InOF (Fddd) was studied experimentally, and its density equals 6.6 g/cm³.